Reported measurements

TiO2 (P42/mnm, rutile, n-type) by measurement -> band gap 3.0 eV
CuGaSe2 (I-42d, chalcopyrite, low temperature) by measurement -> band gap 1.73 eV
Ga2Se3 (β, indirect, optical absorption, 300 K) by measurement -> band gap 1.98 eV
AlSb (indirect, valence band top at zone centre to X conduction minimum) by measurement -> band gap 1.6 eV
InSb (195 K) by measurement -> band gap 0.19 eV
Hg2Ta2O7 (n-type electrode) by measurement -> band gap 1.8 eV
ZnS (buffer-layer material; chemical-bath films contain O and H) by measurement -> band gap 3.8 eV
As2S3 (amorphous, glass, approximate value) by measurement -> band gap 2.4 eV